Reported measurements

## SiC (ceramic, α, hot pressed, 99.35% dense, 1-2 wt% Al)
Measured results
density: 3.187 g/cm³